Laboratory data

According to lab measurements, B (approximate value) has a static permittivity of 12.

In the laboratory, Mg3Yb4Al44O75 (ceramic, microwave frequency) shows a static permittivity of 10.3.